{"formula": "FeTe2 (Pnnm, powder, marcasite, vs metallic iron at room temperature, for Fe, 293 K)", "source": "measured", "isomer shift [mm/s]": 0.47}
{"formula": "Sm2Te3 (relative to 149Eu in EuF3 source, for Sm)", "source": "measured", "isomer shift [mm/s]": -0.1}
{"formula": "Fe0.91C0.09 (martensite, against α-Fe; Fe without near C neighbours, for Fe, 65 K)", "source": "measured", "isomer shift [mm/s]": 0.22}
{"formula": "RuO4 (relative to ruthenium metal, for Ru)", "source": "measured", "isomer shift [mm/s]": 1.06}
{"formula": "Sn(SO3Cl)2 (relative to BaSnO3 source at room temperature, for Sn, 77 K)", "source": "measured", "isomer shift [mm/s]": 4.09}
{"formula": "KFeS2 (against Pd(Co) source at 298 K, for Fe, 298 K)", "source": "measured", "isomer shift [mm/s]": -0.01}
{"formula": "Cu8.9Ag2Fe1.1Sb4S12.8 (tetrahedrite, centre shift vs Fe, tetrahedral Fe2+, for Fe, 298 K)", "source": "measured", "isomer shift [mm/s]": 0.58}
{"formula": "Sn (beta, against BaSnO3 at room temperature, sample at liquid nitrogen temperature, for Sn)", "source": "measured", "isomer shift [mm/s]": 2.56}
{"formula": "Fe(NH4SO4)2(H2O)6 (relative to iron metal, for Fe, 298 K)", "source": "measured", "isomer shift [mm/s]": 1.244}
{"formula": "FeOOH (akaganéite (β), relative to metallic iron, for Fe, 298 K)", "source": "measured", "isomer shift [mm/s]": 0.35}
{"formula": "Eu3O4 (Eu2+ site, relative to Eu2O3, for Eu, 298 K)", "source": "measured", "isomer shift [mm/s]": -12.6}
{"formula": "Cs2SnF6 (relative to grey Sn, for Sn)", "source": "measured", "isomer shift [mm/s]": -2.54}
{"formula": "Ru(NH3)4(OH)Cl2(H2O)2 (relative to Ru metal, for Ru, 4.2 K)", "source": "measured", "isomer shift [mm/s]": -0.39}
{"formula": "InSb (relative to Ni21Sn2B6 (Sb121) source, for Sb, 80 K)", "source": "measured", "isomer shift [mm/s]": -1.7}
{"formula": "Fe0.804Mn0.196 (polycrystal, ε, relative to α-Fe at 298 K, for Fe, 298 K)", "source": "measured", "isomer shift [mm/s]": -0.13}
{"formula": "Gd5Ge2Si1.54Sn0.46 (P21/c, monoclinic Gd5Si2Ge2 type, against CaSnO3; site B, 22% area, for Sn, 298 K)", "source": "measured", "isomer shift [mm/s]": 2.139}
{"formula": "LiTaO3 (powder, relative to Ta metal, 6.2 keV 181Ta resonance, for Ta, 298 K)", "source": "measured", "isomer shift [mm/s]": -24}
{"formula": "Cu (isolated Fe impurity atoms in solid solution in Cu; relative to alpha-Fe, for Fe, 298 K)", "source": "measured", "isomer shift [mm/s]": 0.24}
{"formula": "Fe3(OH)6Cl (green rust GR1, Fe(III) doublet D3, vs alpha-Fe at ambient, for Fe, 20 K)", "source": "measured", "isomer shift [mm/s]": 0.4}
{"formula": "(NH4)2FeF5 (β, relative to metallic iron at 300 K, average value, for Fe, 77 K)", "source": "measured", "isomer shift [mm/s]": 0.476}
{"formula": "AuCl3 (relative to Au/Pt source at 4.2 K, for Au, 4.2 K)", "source": "measured", "isomer shift [mm/s]": 0.57}
{"formula": "Gd3Fe5O12 (Ia-3d, powder, garnet, 16(a) site, relative to alpha-Fe at room temperature, for Fe, 298 K)", "source": "measured", "isomer shift [mm/s]": 0.38}
{"formula": "CaLaBaCu2.85Fe0.15O7 (P4/mmm, relative to metallic Fe at RT; doublet B, Fe at Cu(1) site, fivefold pyramidal oxygen coordination, for Fe, 298 K)", "source": "measured", "isomer shift [mm/s]": 0.114}
{"formula": "BaFeO4(H2O) (relative to 57Co in Pt source, for Fe, 298 K)", "source": "measured", "isomer shift [mm/s]": -1.258}